Reported measurements

- CaSiO3 (at 589 nm, pseudowollastonite (α), greatest principal value): refractive index (measured) 1.7
- PbSO4 (at 623.9 nm, anglesite, greatest principal value, 291 K): refractive index (measured) 1.9